By experiment, one obtains for Li3GaP2 (fluorite type) a unit cell of a = 11.76 Å.
Measurements on NaCa16Si23AlO60(OH)8(H2O)14 (gyrolite) yield a unit cell of a = 9.74 Å, b = 9.74 Å, c = 22.4 Å.
By experiment, one obtains for Cd2InSe3Br (Fm-3m, defect NaCl type, after annealing at 1400 C under 2.5 GPa) a unit cell of a = 5.734 Å.
Measurements on Sr2RuO4 (I4/mmm, K2NiF4 type) yield a unit cell of a = 3.87 Å, c = 12.74 Å.
By experiment, one obtains for NH4H2PO4 (I-42d, H2_2 (KH2PO4 type)) a unit cell of a = 7.54 Å, c = 7.56 Å.
By experiment, one obtains for AlGd (AlEr type) a unit cell of a = 5.893 Å, b = 11.59 Å, c = 5.695 Å.
By experiment, one obtains for Sr2Fe0.9Sc0.1ReO6 (polycrystal, double perovskite, orthorhombic, 298 K) a unit cell of a = 5.576 Å, b = 5.609 Å, c = 7.879 Å.
By experiment, one obtains for Nd0.22Ta0.67W0.33O3 (cubic perovskite) a unit cell of a = 3.872 Å.
By experiment, one obtains for TmTe (Fm-3m, NaCl type) a unit cell of a = 6.34 Å.
By experiment, one obtains for B (α-tetragonal (tetragonal I)) a unit cell of a = 8.75 Å, c = 5.06 Å.
By experiment, one obtains for SnTi2 (hP6) a unit cell of a = 4.65 Å.
By experiment, one obtains for VAl3 (tetragonal) a unit cell of a = 3.78 Å, c = 8.322 Å.
Measurements on Ag0.5Fe1.5SnS4 (ceramic, cubic) yield a unit cell of a = 10.53 Å.
Measurements on NdO (Fm-3m, rock salt, phase prepared at high pressure) yield a unit cell of a = 4.994 Å.
By experiment, one obtains for NaHgCl3(H2O)2 (orthorhombic) a unit cell of a = 9.372 Å, b = 4.037 Å, c = 18.71 Å.
By experiment, one obtains for YbBa2Cu3O6.71 (orthorhombic, as grown under 1 atm O2) a unit cell of a = 3.799 Å, b = 3.873 Å, c = 11.65 Å.
By experiment, one obtains for FeWO4 (ferberite) a unit cell of a = 4.71 Å, b = 5.7 Å, c = 4.93 Å.
Measurements on GeS2 (GeS2(h), monoclinic) yield a unit cell of a = 6.69 Å.
By experiment, one obtains for La2S3 (α) a unit cell of c = 4.149 Å.
By experiment, one obtains for SnS (herzenbergite) a unit cell of a = 4.33 Å, b = 11.19 Å, c = 3.98 Å.
By experiment, one obtains for In (tetragonal, face-centered conventional cell, 298 K) a unit cell of a = 4.59 Å, c = 4.94 Å.
By experiment, one obtains for Dy (P63/mmc, hcp) a unit cell of a = 3.59 Å, c = 5.651 Å.
By experiment, one obtains for TlAsS2 (lorandite) a unit cell of a = 12.25 Å, b = 11.31 Å, c = 6.1 Å.
Measurements on Tl0.267Rb0.267Fe2Se2 (I4/mmm, powder, I4/mmm 122 phase, minority phase in phase-separated crystals, along c, 400 K) yield a unit cell of c = 14.894 Å.